{"formula": "NaCl (pure crystal, fit restricted to this range, for Sr, 873 to 1023 K)", "source": "experimental", "activation energy of diffusion [eV]": 1.4}
{"formula": "HfO2 (ceramic, monoclinic, tracer diffusion, extrinsic, vacancies fixed by acceptor impurities, for O)", "source": "experimental", "activation energy of diffusion [eV]": 0.48}